Reported measurements

formula, source, refractive index
"AgCl (at 1000 nm, cubic)", experimental, 2.0224
"SrTiO3 (at 589 nm, cubic, synthetic)", experimental, 2.41
"Cd (at 600 nm, thin-film databook value)", experimental, 1.13
"CaAlB3O7 (at 589 nm, johachidolite, greatest principal value)", experimental, 1.726
"Cs2Fe(SO4)2(H2O)6 (at 656 nm, greatest principal value)", experimental, 1.5069
"La2O3 (film, at 550 nm, sputtered film)", experimental, 1.76
"H2O (at 405 nm, hexagonal ice, along c, 269.55 K)", experimental, 1.32
"MnSO4(H2O)5 (P-1, at 589 nm, jokokuite, greatest principal value)", experimental, 1.517